Values from experiment

formula	density (experimental) [g/cm³]
ZnSeO3(H2O) (monoclinic)	3.8
Bi2Te3	7.9
ThGeSe (tetragonal, calculated from lattice parameters)	8.9
Mg6Fe(OH)13CO3(H2O)4 (brugnatellite)	2.1